Values from experiment

Measurements on La (293 K) yield a resistivity of 57 μΩ cm.
By experiment, one obtains for Na0.314Pb0.686 (β, 473 K) a resistivity of 119 μΩ cm.
Measurements on Mg (polycrystalline average from single-crystal data, 295 K) yield a resistivity of 4.3 μΩ cm.
By experiment, one obtains for Fe (0.01% C) a resistivity of 10 μΩ cm.
By experiment, one obtains for Pt (pure, room temperature implied) a resistivity of 10 μΩ cm.
By experiment, one obtains for Co (273 K) a resistivity of 5.6 μΩ cm.
By experiment, one obtains for Cu0.8783Mn0.1094Sn0.0123 (composition converted from wt%) a resistivity of 34 μΩ cm.
Measurements on Cu (bulk pure metal, 295 K) yield a resistivity of 1.7 μΩ cm.
Measurements on HfB2 (hexagonal) yield a resistivity of 10 μΩ cm.
By experiment, one obtains for Hg (rhombohedral, in the basal plane, 227.65 K) a resistivity of 24 μΩ cm.
Measurements on Hf (commercially pure, 0.2-3% Zr, 298 K) yield a resistivity of 34 μΩ cm.
By experiment, one obtains for Gd (273 K) a resistivity of 134 μΩ cm.
Measurements on NpRh2Sn (Pnma, polycrystal, Fe3C type, 8% Np/Rh antisite disorder, as-cast, 298 K) yield a resistivity of 129 μΩ cm.
Measurements on Cu0.081Pd0.919 (293 K) yield a resistivity of 21 μΩ cm.
Measurements on Au (Fm-3m, fcc, limit for highest purity, annealed, 273 K) yield a resistivity of 2 μΩ cm.
By experiment, one obtains for Zn (293 K) a resistivity of 5.9 μΩ cm.